Reported measurements

| compound | static permittivity, lab-measured |
|---|---|
| La0.5Ca0.5Mg0.25Ti0.75O3 (ceramic, at 5.5 GHz) | 43 |
| NH4H2PO4 (at 100 kHz to 35 GHz, in the basal plane, 294.5 K) | 57.1 |
| GaN (300 K) | 8.9 |
| LiBaF3 (cubic) | 11.71 |
| TiO2 (ceramic, typical value for capacitor ceramic) | 100 |
| AlN (ceramic, X-band) | 8.9 |
| BaTiO3 (tetragonal (4mm), clamped, in the basal plane) | 1970 |
| SiO2 | 4.6 |
| PbMg0.2333Nb0.4667Ti0.3O3 (constant stress, along poling direction, 298 K) | 7800 |
| LiNbO3 (component along modulating field, 298 K) | 28 |
| LiNbO3 (film, (006) textured sputtered film on Pt/silicon, along c) | 30 |
| ZnO (constant stress (unclamped), along c) | 11 |